[lab-measured] Ru ((11-24) face): work function = 4.52 eV
[lab-measured] W (clean hot wire): work function = 4.58 eV
[lab-measured] Nd (hexagonal): work function = 3.3 eV
[lab-measured] ThC2 (Richardson value, A about 550 A/cm2K2): work function = 3.5 eV
[lab-measured] Si (Fd-3m, diamond): work function = 4.75 eV
[lab-measured] Zn: work function = 4.33 eV
[lab-measured] Mo ((112) face, bcc, mean of 3 values): work function = 4.47 eV
[lab-measured] Mo (polycrystal): work function = 4.5 eV
[lab-measured] Cu3N: work function = 5.06 eV
[lab-measured] Mo (T^2 emission formula with A taken as 60.2): work function = 4.3 eV
[lab-measured] W (Im-3m, (211) face, bcc): work function = 4.88 eV
[lab-measured] Mo ((111) face): work function = 4.55 eV
[lab-measured] Au (film, gate electrode): work function = 5.3 eV
[lab-measured] Y (zero-temperature intercept of linear fit in T): work function = 2.95 eV
[lab-measured] Th (Richardson plot, bulk metal): work function = 3.35 eV
[lab-measured] Pt ((100) face, relative to total-emission value 5.32 eV): work function = 5.84 eV